Q: What unit cell has been measured for Pd7P3 (R3, hexagonal axes)?
A: a = 11.98 Å, c = 7.05 Å.